PtTl2 has a bandgap of 0 eV. It is a metal.

For Tl2GeS3, the bandgap is approximately 2.3 eV.